Al2Se3 (Eg = 3.1 eV) is a wide-gap material. Another example is TlGaSe2, with a bandgap of 1.93 eV.